Q: What activation energy of diffusion has been measured for Ge0.8Si0.2 (amorphous, film, structurally relaxed state, ion-beam sputtered, for Ge)?
A: 2.06 eV.